Reported measurements

Li2C2 by measurement -> formation enthalpy -56 kJ/mol
InN by measurement -> formation enthalpy -17 kJ/mol
(NH4)2SO4 (298 K) by measurement -> formation enthalpy -1180.9 kJ/mol
ReO3 (298 K) by measurement -> formation enthalpy -589.1 kJ/mol
CoP (relative to red phosphorus, 298 K) by measurement -> formation enthalpy -117.6 kJ/mol
Ca2SiO4(H2O)1.17 (298 K) by measurement -> formation enthalpy -2665.8 kJ/mol
ZnS (hexagonal, 298.15 K) by measurement -> formation enthalpy -206 kJ/mol
Cu2S (α, 298 K) by measurement -> formation enthalpy -82 kJ/mol
BaSO4 (298 K) by measurement -> formation enthalpy -1459 kJ/mol
NiS (β (rhombohedral), 298 K) by measurement -> formation enthalpy -87.86 kJ/mol
Sr3UO6 (from dissolution in 1.00 M HCl, 298 K) by measurement -> formation enthalpy -3263.9 kJ/mol
NaBH4 by measurement -> formation enthalpy -191 kJ/mol